formula, source, Debye temperature [K]
U, measured, 260
Zr2Rh (calorimetric), measured, 212